Experimental results

Task: give the experimental result for AlP (near the band-gap wavelength).
Answer: refractive index 3.03

Task: give the experimental result for Be2(OH)BO3 (hambergite).
Answer: refractive index 1.6

Task: give the experimental result for Mn2Y(AsO4)(OH)4 (at 589 nm, retzian, greatest principal value).
Answer: refractive index 1.8

Task: give the experimental result for Nd2(SO4)3(H2O)8 (at 589 nm, least principal value).
Answer: refractive index 1.5413

Q: What refractive index has been measured for NiSO4(H2O)6 (at 589 nm, α, in the basal plane, 297 K)?
A: 1.5099.

Task: give the experimental result for K5Ca2(Al9Si23O64)(H2O)24 (at 589 nm, merlinoite).
Answer: refractive index 1.494

Task: give the experimental result for Bi (at 350 nm).
Answer: refractive index 0.82

Q: What refractive index has been measured for BeAlSiO4(OH) (euclase, listed as extraordinary, greatest principal value)?
A: 1.663.